K2PtI4 | measured | highest zone-centre phonon 180 cm⁻¹